CeNi2Si2 is a metal (Eg = 0 eV).

ZrRuSi is a metal, with no band gap.